formula & method & electron mobility [cm²/(V s)] \\
\hline
In2O3 (film, 5e+20 carriers per cm³, doped with 2 at.% Sn, spray-hydrolysed, approximate average over films) & experiment & 45 \\
InP (cubic, -43m, undoped, 300 K) & experiment & 4600 \\